Reported measurements

[measured] Pd0.897Rh0.103 (annealed, 10 wt% Rh alloy): resistivity = 26 μΩ cm
[measured] Pb (fcc, 273 K): resistivity = 20 μΩ cm